Reported measurements

| formula | thermal conductivity [W/(m K)], measured |
|---|---|
| H2O (ice, typical value) | 2.5 |